Measured properties

[lab-measured] Ba3Zn1.6Mn0.4Fe24O41 (P63/mmc, ceramic, Z-type hexaferrite, 298 K): density = 5.36 g/cm³
[lab-measured] Ag2S (acanthite, monoclinic): density = 7.3 g/cm³
[lab-measured] CoSb2 (P21/c, arsenopyrite, 298 K): density = 8.37 g/cm³
[lab-measured] Rb3Mn2Cl7 (I4/mmm, Sr3Ti2O7 type): density = 3.01 g/cm³
[lab-measured] K5Ca2(Al9Si23O64)(H2O)24 (merlinoite): density = 2.14 g/cm³
[lab-measured] Pt (288 K): density = 21.275 g/cm³
[lab-measured] WC (simple hexagonal): density = 15.7 g/cm³
[lab-measured] Pb3GeO2(OH)2(SO4)2 (Pnma, itoite): density = 6.67 g/cm³
[lab-measured] PdHg (P4/mmm, potarite): density = 15.03 g/cm³
[lab-measured] BaB6 (given as specific gravity): density = 4.32 g/cm³
[lab-measured] SrAl2Si2O8: density = 3.12 g/cm³
[lab-measured] Co3(AsO4)2(H2O)8 (C2/m, erythrite, specific gravity): density = 3.06 g/cm³
[lab-measured] Sm2SiO5: density = 6.36 g/cm³
[lab-measured] BeAl2O4 (Pnma, chrysoberyl, calculated from X-ray cell): density = 3.69 g/cm³
[lab-measured] Y2SiO5 (monoclinic): density = 4.49 g/cm³
[lab-measured] Ni (from specific gravity, average value): density = 8.9 g/cm³
[lab-measured] ZnCO3 (smithsonite): density = 4.43 g/cm³
[lab-measured] Re (hexagonal): density = 21.03 g/cm³
[lab-measured] V2S3 (288 to 298 K): density = 4.7 g/cm³
[lab-measured] MnFe2O4 (jacobsite, cubic): density = 4.87 g/cm³
[lab-measured] WAl12 (cubic): density = 3.88 g/cm³
[lab-measured] Hg3Te2O (cubic): density = 8.7 g/cm³
[lab-measured] MgAl2O4 (Fd-3m, spinel, natural crystal): density = 3.6 g/cm³
[lab-measured] Na2Cu(SO4)2(H2O)2 (P21/c, kröhnkite, calculated from X-ray cell): density = 2.913 g/cm³